Laboratory data

Measurements on Ta (enthalpy of sublimation at 25 C, 298 K) yield a cohesive energy of 782.5 kJ/mol.
By experiment, one obtains for K (Im-3m, bcc, enthalpy of sublimation, 293.15 K) a cohesive energy of 90 kJ/mol.
Measurements on Yb yield a cohesive energy of 154 kJ/mol.
By experiment, one obtains for Cs (standard enthalpy of atomisation at 298 K, 298 K) a cohesive energy of 78 kJ/mol.
By experiment, one obtains for Na (Im-3m, bcc, enthalpy of sublimation, 293.15 K) a cohesive energy of 108.9 kJ/mol.
By experiment, one obtains for Ag (standard enthalpy of atomisation from the element's standard state, not 0 K energy) a cohesive energy of 285 kJ/mol.
Measurements on Sc (standard enthalpy of atomization, 298 K) yield a cohesive energy of 378 kJ/mol.
By experiment, one obtains for P (enthalpy of atomization from standard state, 298 K) a cohesive energy of 314.6 kJ/mol.
Measurements on Tb (atomisation enthalpy at 298 K, 298 K) yield a cohesive energy of 388.7 kJ/mol.
Measurements on U (enthalpy of atomisation at 298 K, not 0 K, 298 K) yield a cohesive energy of 527 kJ/mol.
By experiment, one obtains for Pr (hexagonal close-packed, sublimation enthalpy, 298 K) a cohesive energy of 374.1 kJ/mol.
By experiment, one obtains for Ho (sublimation (atomisation) enthalpy) a cohesive energy of 303 kJ/mol.
Measurements on Ti (enthalpy of atomisation at 298.15 K, 298.15 K) yield a cohesive energy of 469.9 kJ/mol.
By experiment, one obtains for Ge (atomisation enthalpy) a cohesive energy of 375 kJ/mol.
Measurements on Ba (enthalpy of atomisation at 298 K, from standard state, 298 K) yield a cohesive energy of 177.8 kJ/mol.
By experiment, one obtains for Zn (enthalpy of atomization) a cohesive energy of 130 kJ/mol.
By experiment, one obtains for P (white, enthalpy of atomization at 298 K, 298 K) a cohesive energy of 315 kJ/mol.
By experiment, one obtains for Tm (P63/mmc, hcp, enthalpy of sublimation) a cohesive energy of 232.2 kJ/mol.
By experiment, one obtains for ThC a cohesive energy of 1435 kJ/mol.
By experiment, one obtains for Bi (standard atomisation enthalpy) a cohesive energy of 208 kJ/mol.
Measurements on Hf (sublimation enthalpy) yield a cohesive energy of 619 kJ/mol.
By experiment, one obtains for Mn (standard atomisation enthalpy) a cohesive energy of 281 kJ/mol.
By experiment, one obtains for Th (heat of atomisation) a cohesive energy of 598 kJ/mol.
By experiment, one obtains for Fe (standard enthalpy of atomization at 25 C, most stable form, 298 K) a cohesive energy of 405 kJ/mol.
By experiment, one obtains for Ba (sublimation enthalpy to monatomic gas at 298 K, 298 K) a cohesive energy of 179.1 kJ/mol.
By experiment, one obtains for Sc (atomisation enthalpy) a cohesive energy of 378 kJ/mol.
By experiment, one obtains for Ce (0 K) a cohesive energy of 423 kJ/mol.
By experiment, one obtains for Sn (standard enthalpy of atomisation, 298 K) a cohesive energy of 301 kJ/mol.
Measurements on B (heat of atomization) yield a cohesive energy of 562 kJ/mol.
By experiment, one obtains for Co (atomisation enthalpy at 298.15 K, 298 K) a cohesive energy of 424.7 kJ/mol.
Measurements on V (sublimation enthalpy) yield a cohesive energy of 515 kJ/mol.
By experiment, one obtains for AuI a cohesive energy of 501 kJ/mol.